formula	activation energy of ionic conduction (measured) [kcal/mol]
Ag3SBr (for Ag)	5.5
KH2PO4 (extrinsic, sulphate doped, approximate, for H)	12
H2O (ice, pure ice, bulk, surface conduction eliminated, for H)	8
Zr0.85Ca0.15O1.85 (ceramic, for O, 773 to 1673 K)	26
HgAg2I4 (for Ag)	10